{"formula": "As (standard heat of formation of monatomic gas, 298 K)", "source": "measured", "cohesive energy [kcal/mol]": 72}
{"formula": "Ag (enthalpy of atomisation at 298 K, 298 K)", "source": "measured", "cohesive energy [kcal/mol]": 69}
{"formula": "Ce (Fm-3m, fcc, heat of sublimation at 25 C, 298 K)", "source": "measured", "cohesive energy [kcal/mol]": 101}
{"formula": "La (enthalpy of sublimation at 298 K, 298 K)", "source": "measured", "cohesive energy [kcal/mol]": 102}
{"formula": "Zr (heat of atomization)", "source": "measured", "cohesive energy [kcal/mol]": 145}
{"formula": "Li (atomization enthalpy at 298.15 K, 298.15 K)", "source": "measured", "cohesive energy [kcal/mol]": 38}
{"formula": "Mo (enthalpy of atomisation at 298 K, 298 K)", "source": "measured", "cohesive energy [kcal/mol]": 158}
{"formula": "Ti (enthalpy of atomisation at 298 K, 298 K)", "source": "measured", "cohesive energy [kcal/mol]": 112}
{"formula": "PbCl2 (Pnma, PbCl2 type)", "source": "measured", "cohesive energy [kcal/mol]": 191}
{"formula": "Ag (enthalpy of atomisation at 298 K, not 0 K, 298 K)", "source": "measured", "cohesive energy [kcal/mol]": 69}
{"formula": "PbCl2", "source": "measured", "cohesive energy [kcal/mol]": 191}
{"formula": "Cr (enthalpy of vaporization, solid to gaseous atoms)", "source": "measured", "cohesive energy [kcal/mol]": 94}
{"formula": "Fe (sublimation to monatomic vapour, 298 K)", "source": "measured", "cohesive energy [kcal/mol]": 94}
{"formula": "Sr (Fm-3m, fcc, heat of sublimation)", "source": "measured", "cohesive energy [kcal/mol]": 39}
{"formula": "Cr (sublimation enthalpy at 25 C to monatomic gas, 298 K)", "source": "measured", "cohesive energy [kcal/mol]": 95}
{"formula": "GaSb", "source": "measured", "cohesive energy [kcal/mol]": 139}
{"formula": "Ti (enthalpy of atomization at 298.15 K, 298 K)", "source": "measured", "cohesive energy [kcal/mol]": 112}
{"formula": "Pd (Fm-3m, fcc, latent heat of sublimation)", "source": "measured", "cohesive energy [kcal/mol]": 91}
{"formula": "Ba (enthalpy of sublimation)", "source": "measured", "cohesive energy [kcal/mol]": 42}
{"formula": "Sm (enthalpy of vaporization to atoms at 298 K, 298 K)", "source": "measured", "cohesive energy [kcal/mol]": 49}
{"formula": "Cr (Im-3m, bcc, heat of sublimation)", "source": "measured", "cohesive energy [kcal/mol]": 95}
{"formula": "Zn (sublimation heat at 0 K with zero-point energy added, 0 K)", "source": "measured", "cohesive energy [kcal/mol]": 31}
{"formula": "Re (P63/mmc, hcp, heat of sublimation)", "source": "measured", "cohesive energy [kcal/mol]": 187}
{"formula": "ZnTe (ZnS type, atomization enthalpy at 298 K, 298 K)", "source": "measured", "cohesive energy [kcal/mol]": 109}
{"formula": "Cs (enthalpy of atomization from standard state, 298 K)", "source": "measured", "cohesive energy [kcal/mol]": 19}
{"formula": "Pt (enthalpy of sublimation)", "source": "measured", "cohesive energy [kcal/mol]": 136}
{"formula": "Rb2S (experimental atomization energy per formula unit)", "source": "measured", "cohesive energy [kcal/mol]": 191}
{"formula": "Ir (Fm-3m, fcc, enthalpy of sublimation at 298 K, 298 K)", "source": "measured", "cohesive energy [kcal/mol]": 160}
{"formula": "C (graphite, sublimation enthalpy at 298 K, 298.15 K)", "source": "measured", "cohesive energy [kcal/mol]": 172}
{"formula": "V (heat of sublimation at 25 C, 298 K)", "source": "measured", "cohesive energy [kcal/mol]": 123}
{"formula": "C (enthalpy of formation of gaseous atoms, 298 K)", "source": "measured", "cohesive energy [kcal/mol]": 171}
{"formula": "Eu (enthalpy of formation of gaseous atoms at 298 K, 298 K)", "source": "measured", "cohesive energy [kcal/mol]": 42}